Measured properties

composition	cohesive energy (experimental) [kJ/mol]
Sc (heat of atomization at 25 C, 298 K)	375